compound & method & refractive index \\
\hline
Na3CaPSiO7 (P2/c, at 589 nm, clinophosinaite, middle principal value) & experiment & 1.561 \\
Li2SiO3 (at 589 nm, along c) & experiment & 1.599 \\
Al2SiO4F2 (Pnma, at 589 nm, topaz, middle principal value) & experiment & 1.62 \\
BeAl2O4 (at 800 nm, alexandrite, lightly Cr-doped, along c) & experiment & 1.7361 \\
Ag3AsS3 (at 633 nm, in the basal plane) & experiment & 3.019 \\
LiInS2 (at 10000 nm, along c) & experiment & 2.0703 \\
Ca4MgAl4(PO4)6(OH)4(H2O)12 (C2, at 589 nm, montgomeryite, middle principal value) & experiment & 1.579 \\
Y2Ge2O7 (at 589 nm, least principal value) & experiment & 1.83 \\
BaTiO3 (at 532.1 nm, tetragonal, melt-grown, along c, 298 K) & experiment & 2.4128 \\
GaAs (F-43m, at 10600 nm, zincblende) & experiment & 3.3 \\
BaSi2O5 (Pnma, at 589 nm, sanbornite (β), least principal value) & experiment & 1.597 \\
GaSb (at 488 nm) & experiment & 4.31 \\